compound & method & unit cell \\
\hline
Pt3Ge (monoclinic) & experiment & a = 7.93 Å, b = 7.767 Å, c = 5.52 Å \\
UBiTe (P4/nmm, ZrSiS type) & experiment & a = 4.434 Å, c = 9.157 Å \\
Hg3AsSbS3 (tvalchrelidzeite) & experiment & a = 11.553 Å, b = 4.385 Å, c = 15.637 Å \\
CoAsS (cobaltite, NiSbS type, cubic) & experiment & a = 5.6 Å \\
NbMoTaW & experiment & a = 3.226 Å \\
Al6CuMg4 (Im-3, T) & experiment & a = 14.25 Å \\
Tl5SbO5 & experiment & a = 10.74 Å, b = 11.78 Å, c = 13.58 Å \\
KMnF3 (perovskite type) & experiment & a = 4.182 Å \\